Measured properties

When Mn1.8Co0.2Sb (below first-order ferrimagnetic to antiferromagnetic transition near 160 K) is measured, the magnetic order is antiferromagnetic.

Researchers measured LiMn2O4 (spinel) and found that its magnetic order is antiferromagnetic.

When CeRhIn5 (incommensurate helix along c) is measured, the magnetic order is antiferromagnetic.

Researchers measured MnS (Fm-3m, B1 (NaCl), second kind ordering) and found that its magnetic order is antiferromagnetic.

When KFeF3 (perovskite, G-type) is measured, the magnetic order is antiferromagnetic.

When CoCO3 (R-3c, with weak ferromagnetism) is measured, the magnetic order is antiferromagnetic.

Researchers measured Ni50Mn28Ga22 (polycrystal, nominal composition) and found that its magnetic order is ferromagnetic.

When TmAl (Pbcm) is measured, the magnetic order is antiferromagnetic.

Researchers measured Co0.92Fe0.08 (fcc) and found that its magnetic order is ferromagnetic.

Researchers measured CsNiF3 (3D order below 2.65 K, ferromagnetic intra-chain exchange) and found that its magnetic order is antiferromagnetic.

When FeO(OH) (lepidocrocite (γ), collinear, moments parallel to c) is measured, the magnetic order is antiferromagnetic.

Researchers measured CrI3 (trilayer) and found that its magnetic order is ferromagnetic.

When AlDyNi4 (P6/mmm, polycrystal, CaCu5 type) is measured, the magnetic order is ferromagnetic.

Researchers measured CrF2 (rutile-type) and found that its magnetic order is antiferromagnetic.

Researchers measured MnNi3 (Pm-3m, AuCu3 type, atomically ordered) and found that its magnetic order is ferromagnetic.

When SmOs4Sb12 (Im-3, filled skutterudite) is measured, the magnetic order is ferromagnetic.

When AmFe2 (Fd-3m, C15 Laves (MgCu2 type)) is measured, the magnetic order is ferromagnetic.

Researchers measured Ba2CuF6 (Ba2ZnF6 type) and found that its magnetic order is ferromagnetic.

When AlCMn3 is measured, the magnetic order is ferromagnetic.

When MgCr2O4 (inferred from negative Curie-Weiss temperature) is measured, the magnetic order is antiferromagnetic.

Researchers measured Mn11Ge8 (Mn11Cr8 type) and found that its magnetic order is antiferromagnetic.

Researchers measured MnNi (CuAu I type) and found that its magnetic order is antiferromagnetic.

Researchers measured U2Os3Al9 (Cmcm, Y2Co3Ga9 type) and found that its magnetic order is antiferromagnetic.

Researchers measured Eu3Fe5O12 (amorphous) and found that its magnetic order is ferrimagnetic.

When NaMnCl3 (R-3, trigonal) is measured, the magnetic order is antiferromagnetic.

When ErFeO3 (orthoferrite, Fe sublattice, 4.2 K) is measured, the magnetic order is antiferromagnetic.

Researchers measured Cr5Te7 (monoclinic distorted NiAs type) and found that its magnetic order is ferromagnetic.

When La1.2Sr1.8Mn2O7 (bilayer manganite) is measured, the magnetic order is ferromagnetic.

When MnTe2 (Pa-3, pyrite, non-collinear) is measured, the magnetic order is antiferromagnetic.

Researchers measured HoAsO4 (I41/amd, zircon) and found that its magnetic order is antiferromagnetic.

When CrO2 (tetragonal, rutile type) is measured, the magnetic order is ferromagnetic.

When FeCl2 (4.2 K) is measured, the magnetic order is antiferromagnetic.